Measured properties

[measured] Nb0.5Ti0.5 (at 3000 nm, annealed): refractive index = 6.19
[measured] ZnS (pigment, average over directions, visible light): refractive index = 2.37
[measured] ZrSiO4 (I41/amd, at 589.3 nm, zircon, in the basal plane): refractive index = 1.926
[measured] EuTe (at 589 nm): refractive index = 2.7
[measured] NH4HF2 (at 589 nm, solid, least principal value): refractive index = 1.368
[measured] Na3AlF6 (at 589 nm, cryolite, single value for anisotropic crystal): refractive index = 1.34
[measured] CaHPO4(H2O)2 (at 589 nm, brushite, greatest principal value): refractive index = 1.551
[measured] HfSi2 (film, at 399.9 nm, polycrystalline film): refractive index = 3.342
[measured] Ca4Al2O6Br2(H2O)8 (at 589 nm, hexagonal, along c): refractive index = 1.558
[measured] InP (at 1550 nm): refractive index = 3.169
[measured] Al(OH)3 (at 589 nm, gibbsite, greatest principal value): refractive index = 1.589
[measured] GaAs (at 206.6 nm, 298 K): refractive index = 1.26
[measured] KTaO3 (at 632.8 nm): refractive index = 2.24
[measured] Tl2Cu(SeO4)2(H2O)6 (at 656 nm, monoclinic, middle principal value): refractive index = 1.6511
[measured] Cs2Cd(SO4)2(H2O)6 (at 589 nm, monoclinic, greatest principal value): refractive index = 1.5062
[measured] SiC (at 755 nm, moissanite, along c): refractive index = 2.654
[measured] MgPu(NO3)6(H2O)8 (at 589 nm, middle principal value): refractive index = 1.553
[measured] Cs2SiF6 (Fm-3m, at 589 nm, cubic): refractive index = 1.391
[measured] CuSO4(H2O)5 (P-1, at 589 nm, chalcanthite, greatest principal value): refractive index = 1.543
[measured] LiYF4 (I41/a, at 1060 nm, scheelite, Nd-doped laser crystal, along c): refractive index = 1.4704
[measured] MnSeI2 (cubic, black stable modification): refractive index = 2
[measured] Ca1.65Na0.35Al1.65Si1.35O7 (P-421m, at 589 nm, melilite, along c): refractive index = 1.633
[measured] Al2O3 (at 400 nm, sapphire, in the basal plane, 298 K): refractive index = 1.787
[measured] NaCl (Fm-3m, at 2357 nm, rock salt): refractive index = 1.53
[measured] MnCO3 (at 589 nm, rhodochrosite, along c): refractive index = 1.596
[measured] FeCO3 (at 589 nm, siderite, in the basal plane): refractive index = 1.875
[measured] Ge (at 6000 nm): refractive index = 4.01
[measured] BaTiO3 (amorphous, film, quasi-amorphous polar film under compressive stress, along in plane, parallel to pulling direction): refractive index = 1.82
[measured] Fe3Al2Si3O12 (Ia-3d, at 589 nm, almandine garnet, cubic): refractive index = 1.83
[measured] Na2SO4 (at 589 nm, thenardite): refractive index = 1.477
[measured] Na2B4O7(H2O)10 (at 656 nm, borax, greatest principal value): refractive index = 1.4699
[measured] Na0.4Ca0.6Al1.6Si2.4O8 (at 589 nm, labradorite, middle principal value): refractive index = 1.564